{"formula": "CdS (Ga-doped, n-type, 1e17 to 2e19 electrons/cm3)", "source": "experimental", "electron mass [m_e]": 0.22}
{"formula": "InAs (n-type, n = 1e18 to 1e19 cm-3, 300 K)", "source": "experimental", "electron mass [m_e]": 0.025}
{"formula": "Hg0.85Cd0.15Te (4e+17 carriers per cm³, at Fermi level, degenerate n-type, 4 K)", "source": "experimental", "electron mass [m_e]": 0.024}
{"formula": "GaN (in the basal plane)", "source": "experimental", "electron mass [m_e]": 0.21}
{"formula": "CdS", "source": "experimental", "electron mass [m_e]": 0.16}
{"formula": "ZnS (P63mc, wurtzite)", "source": "experimental", "electron mass [m_e]": 0.28}
{"formula": "InP (mean effective mass)", "source": "experimental", "electron mass [m_e]": 0.078}
{"formula": "Bi2Se3 (R-3m, density-of-states, from transport, extrapolated to band edge)", "source": "experimental", "electron mass [m_e]": 0.16}
{"formula": "InSb (300 K)", "source": "experimental", "electron mass [m_e]": 0.013}
{"formula": "Si (conductivity, from mobility, approximate)", "source": "experimental", "electron mass [m_e]": 0.3}
{"formula": "AlAs (film, X-point minimum, n-type, longitudinal)", "source": "experimental", "electron mass [m_e]": 0.88}
{"formula": "CuBr (F-43m, zinc blende)", "source": "experimental", "electron mass [m_e]": 0.23}
{"formula": "PbSe (longitudinal)", "source": "experimental", "electron mass [m_e]": 0.07}
{"formula": "CdS (low temperature, 1.25 to 4.2 K, longitudinal)", "source": "experimental", "electron mass [m_e]": 0.15}
{"formula": "Bi2Te3 (film, single-crystal film, Te_Bi antisites dominant at surface, surface electron-doped by adsorption, along Γ-M)", "source": "experimental", "electron mass [m_e]": 0.77}
{"formula": "HgTe0.5Se0.5 (F-43m, polycrystal, 4.8e+17 carriers per cm³, zincblende, 77 K)", "source": "experimental", "electron mass [m_e]": 0.022}
{"formula": "PbS (Fm-3m, rock-salt, L-point conduction band minimum, relative to <111>, longitudinal)", "source": "experimental", "electron mass [m_e]": 0.1}
{"formula": "GaSb (averaged)", "source": "experimental", "electron mass [m_e]": 0.042}
{"formula": "Ge (L minimum, longitudinal)", "source": "experimental", "electron mass [m_e]": 1.6}
{"formula": "Ga0.12In0.88Sb (polycrystal, 300 K)", "source": "experimental", "electron mass [m_e]": 0.014}
{"formula": "Pb0.865Sn0.135Te (Fm-3m, NaCl structure, L-point valley, band-edge mass, transverse)", "source": "experimental", "electron mass [m_e]": 0.018}
{"formula": "ZnS (F-43m, zincblende, bare mass, polaron effect removed)", "source": "experimental", "electron mass [m_e]": 0.2}
{"formula": "Si (Fd-3m, diamond, approximately density-of-states)", "source": "experimental", "electron mass [m_e]": 0.33}
{"formula": "Ge (longitudinal)", "source": "experimental", "electron mass [m_e]": 1.6}